GaN (film, cubic, undoped, low temperature) | lab-measured | band gap 3.3 eV
CdO (film, indirect, 0.6 um thick film, optical absorption) | lab-measured | band gap 0.9 eV
CsI (host lattice of activated phosphor) | lab-measured | band gap 6.4 eV
GaAs (F-43m, zinc blende, 0 K) | lab-measured | band gap 1.5 eV
Cu5LuSe4 (hexagonal, conductivity) | lab-measured | band gap 1.0 eV
SiC (hexagonal) | lab-measured | band gap 2.9 eV
GaAs (direct, approximate, 300 K) | lab-measured | band gap 1.4 eV
AlSb (indirect, 77 K) | lab-measured | band gap 1.6 eV
LiBr (Fm-3m, rock-salt) | lab-measured | band gap 8.0 eV
CoAs3 (thermal gap, approximate) | lab-measured | band gap 0.2 eV
CdS (hexagonal, direct, approximate, 300 K) | lab-measured | band gap 2.4 eV
CuAlSe2 (I-42d, chalcopyrite, 110 K) | lab-measured | band gap 2.6 eV
C (Fd-3m, diamond, 298 K) | lab-measured | band gap 5.4 eV
InAs0.37Sb0.63 (direct, interband magnetooptics, 10 K) | lab-measured | band gap 0.1 eV
ZnO (probably optical gap) | lab-measured | band gap 3.2 eV
ZnS (hexagonal, direct, 300 K) | lab-measured | band gap 3.8 eV
SnO2 (P42/mnm, rutile, approximate, stoichiometric) | lab-measured | band gap 3.6 eV
ZnSiP2 (optical measurements, 80 K) | lab-measured | band gap 2.3 eV
La2Ga0.33SbS5 (tetragonal) | lab-measured | band gap 1.8 eV
Bi2Te3 (R-3m, tetradymite, approximate) | lab-measured | band gap 0.1 eV
Y2O3 (Ia-3) | lab-measured | band gap 5.6 eV
Y2Ti2O5S2 | lab-measured | band gap 1.9 eV
CuCl (cubic (Td), direct) | lab-measured | band gap 3.4 eV
CuGaTe2 (chalcopyrite) | lab-measured | band gap 1.2 eV